Measured properties

As measured, Ti (β, for V) is found to have an activation energy of diffusion of 135 kJ/mol.
CaTiSiO5 (titanite, 3He, implanted, for He) was studied experimentally, and its activation energy of diffusion equals 148 kJ/mol.
As measured, V (Im-3m, bcc, for V) is found to have an activation energy of diffusion of 308 kJ/mol.
As measured, NdFe11Ti (powder, for H) is found to have an activation energy of diffusion of 45 kJ/mol.
As measured, Co (for Ni, 1045 to 1321 K) is found to have an activation energy of diffusion of 269.5 kJ/mol.
As measured, Ti (polycrystal, β, for Mo, 1173 to 1373 K) is found to have an activation energy of diffusion of 139 kJ/mol.
PbO (for Pb, 873 to 953 K) was studied experimentally, and its activation energy of diffusion equals 268 kJ/mol.
Ce (γ, for Fe, 875 to 990 K) was studied experimentally, and its activation energy of diffusion equals 49.8 kJ/mol.
Ti (beta, second of two exponential terms, for Nb, 1273 to 1923 K) was studied experimentally, and its activation energy of diffusion equals 306 kJ/mol.
As measured, Fe (δ, for Fe, 1701 to 1765 K) is found to have an activation energy of diffusion of 240.7 kJ/mol.
Zr (interstitial H, Zr-0.89% H, relaxation peak at 1 Hz, for H, 228 K) was studied experimentally, and its activation energy of diffusion equals 48.5 kJ/mol.
Fe0.791Cr0.209 (for Fe, 848 to 927 K) was studied experimentally, and its activation energy of diffusion equals 217.3 kJ/mol.
As measured, Cu (dilute, for Ti) is found to have an activation energy of diffusion of 196 kJ/mol.
Cu0.785Ni0.215 (polycrystal, for Ni, 1133 to 1343 K) was studied experimentally, and its activation energy of diffusion equals 208.1 kJ/mol.
As measured, Na (for Na, 349 to 371 K) is found to have an activation energy of diffusion of 41.5 kJ/mol.
As measured, Si (for Si, 1318 to 1663 K) is found to have an activation energy of diffusion of 484.4 kJ/mol.
As measured, (NH4)3PMo12O40 (9.20 um particles, slow stage of exchange, for K) is found to have an activation energy of diffusion of 43.5 kJ/mol.
Ni (for H) was studied experimentally, and its activation energy of diffusion equals 36 kJ/mol.
As measured, Mo (for C, 1533 to 2283 K) is found to have an activation energy of diffusion of 139 kJ/mol.
As measured, Fe75Al25 (for Al) is found to have an activation energy of diffusion of 236 kJ/mol.
Ni (chemical interdiffusion, 0-0.17 mol% Al, for Al, 1073 to 1243 K) was studied experimentally, and its activation energy of diffusion equals 250 kJ/mol.
Ni (Fm-3m, fcc, for H) was studied experimentally, and its activation energy of diffusion equals 40 kJ/mol.
As measured, Fe0.395Ni0.605 (polycrystal, for W) is found to have an activation energy of diffusion of 324.3 kJ/mol.
Fe (for Fe) was studied experimentally, and its activation energy of diffusion equals 239.48 kJ/mol.
Cd (for Ag, along c, 473 to 583 K) was studied experimentally, and its activation energy of diffusion equals 103 kJ/mol.
MgAl2O4 (Fd-3m, spinel, lattice diffusion, for Cr) was studied experimentally, and its activation energy of diffusion equals 337 kJ/mol.
As measured, V0.995Zr0.005 (polycrystal, for V, 1428 to 2078 K) is found to have an activation energy of diffusion of 312.6 kJ/mol.
Al (fcc, for Cu) was studied experimentally, and its activation energy of diffusion equals 136.27 kJ/mol.
Fe (α, for N, 244 to 1146 K) was studied experimentally, and its activation energy of diffusion equals 79.1 kJ/mol.
Cu (for Te, 822 to 1214 K) was studied experimentally, and its activation energy of diffusion equals 180.5 kJ/mol.
As measured, Cu (for Cu, 923 to 1333 K) is found to have an activation energy of diffusion of 197.5 kJ/mol.
As measured, Fe (Im-3m, bcc, for C) is found to have an activation energy of diffusion of 85.8 kJ/mol.